Reported measurements

Researchers measured K3Li2Ta5O15 (tungsten bronze type) and found that its ferroelectric Curie temperature is -266 °C.
Researchers measured Bi4Ti2.98V0.02O12 (ceramic, bismuth layer-structured (m=3), orthorhombic, grain-oriented hot-forged ceramic) and found that its ferroelectric Curie temperature is 678 °C.
Researchers measured Pb0.98(Zr0.52Ti0.48Nb0.024)O3 (ceramic) and found that its ferroelectric Curie temperature is 365 °C.
Researchers measured Ba0.995Ce0.005Ti0.99875O3 (ceramic, diffuse transition, at 1 kHz, fine-grained spark-plasma-sintered) and found that its ferroelectric Curie temperature is 91 °C.